Values from experiment

Measurements on Fe78Cr2B20 (amorphous, mean of distribution, metallic glass, for Fe, 298 K) yield a hyperfine field of 23.5 T.
Measurements on Mg0.5Mn0.5Fe2O4 (single spectrum, for Fe, 77 K) yield a hyperfine field of 51 T.
Measurements on TmS (for Tm) yield a hyperfine field of 355 T.
By experiment, one obtains for Gd2Co14B (16k2 site, for Co, 4.2 K) a hyperfine field of 16.17 T.
By experiment, one obtains for La2Fe14B (B site, transferred field at maximum signal intensity (domain walls), for B) a hyperfine field of 2.81 T.
By experiment, one obtains for BaFe12O19 (P63/mmc, magnetoplumbite, 4f1 site, for Fe, 298 K) a hyperfine field of 48.9 T.
Measurements on Fe3O4 (magnetite, below Verwey transition, A-site Fe3+, no applied field, for Fe, 4.2 K) yield a hyperfine field of 50.1 T.
By experiment, one obtains for BaCrFe11O19 (P63/mmc, magnetoplumbite, 4f1 site, for Fe, 298 K) a hyperfine field of 48.1 T.
Measurements on BaFe12O19 (ceramic, 12k octahedral site, for Fe) yield a hyperfine field of 41.09 T.
Measurements on ZrFe2 (smaller-field sextet of two, differing in angle between field gradient and magnetisation, before milling, for Fe) yield a hyperfine field of 18.3 T.
Measurements on Eu (for Eu, 4.2 K) yield a hyperfine field of 25.7 T.
By experiment, one obtains for Fe3Ga (Pm-3m, L1_2, for Fe, 0 K) a hyperfine field of 27.4 T.